Reported measurements

formula & method & bulk modulus [GPa] \\
\hline
Na0.70WO3 (perovskite, linear P-V fit) & experiment & 91 \\
MgSiO3 (perovskite) & experiment & 263 \\
Mg2SiO4 (polycrystal, wadsleyite, adiabatic, finite-strain fit to zero pressure) & experiment & 174 \\
TlCl (Pm-3m, CsCl type, isothermal, 298 K) & experiment & 21 \\
Mo & experiment & 271 \\
KCl0.618Br0.382 (from single-crystal elastic constants, 298 K) & experiment & 17 \\
Th (isothermal, 200 K) & experiment & 57 \\
SiO2 (P42/mnm, stishovite) & experiment & 340 \\